Reported measurements

According to lab measurements, H2O (ice, in equilibrium with air-saturated water) has a melting point of 0 °C.
According to lab measurements, YbCl3 (after dehydration of hexahydrate) has a melting point of 865 °C.
In the laboratory, Ba3MgTa2O9 (approximate) shows a melting point of 3000 °C.
In the laboratory, Zn3P2 (β, congruent, under own vapour pressure) shows a melting point of 1193 °C.